According to lab measurements, NbO2 (298 K) has a formation enthalpy of -799.3 kJ/mol. According to lab measurements, KHF2 (298 K) has a formation enthalpy of -920.1 kJ/mol. In the laboratory, Al2O3(H2O) (boehmite, 298 K) shows a formation enthalpy of -1975.4 kJ/mol. In the laboratory, TiC (298 K) shows a formation enthalpy of -183.5 kJ/mol. In the laboratory, NaUO3 (298.15 K) shows a formation enthalpy of -1497.6 kJ/mol. In the laboratory, Na3Sb shows a formation enthalpy of -197.6 kJ/mol. According to lab measurements, ZrSi2 has a formation enthalpy of -149 kJ/mol. According to lab measurements, NbO (NaCl type with ordered vacancies, third-law average of equilibrium studies, 298.15 K) has a formation enthalpy of -419.65 kJ/mol.